Laboratory data

| compound | Schottky barrier for holes [eV], lab-measured |
|---|---|
| GaAs ((110) face, in situ cleaved, p-type, with Au) | 0.41 |
| GaN (p-type, Al/Ti bilayer contact, after 800 C anneal, with Ti) | 1.6 |
| SiC (6H, 300 K value of linear temperature fit, with Ni, 300 K) | 1.62 |
| SiC (P63mc, (0001) face, 4H, laterally homogeneous, extrapolated to n=1, with Au) | 1.63 |